Experimental results

| formula | Néel temperature [K], measured |
|---|---|
| Pr2O2Bi (I4/mmm, ThCr2Si2 type) | 15 |
| FeOOH (goethite) | 400 |
| RbCoCl3(H2O)2 | 2.975 |
| U0.95Th0.05Pt3 (large-moment antiferromagnetic order, approximate, maximum versus Th content) | 6 |
| Cu(H2O)5SeO4 (3D interchain ordering of antiferromagnetic chains) | 0.045 |
| CeSb (zero applied field) | 16.2 |
| GdNi2B2C (approximate magnetic ordering temperature) | 19 |
| UOS | 55 |
| BiFeO3 (perovskite) | 610 |
| MnS (fcc) | 140 |
| Fe2O3 (Ia-3, β, bixbyite) | 119 |
| Dy (basal plane spiral) | 176 |
| EuTiO3 (perovskite) | 5.3 |
| NdBa2Cu3O6.94 (powder, Nd sublattice ordering) | 0.53 |
| CePdIn | 1.8 |
| FeTiO3 (R-3, ilmenite) | 57 |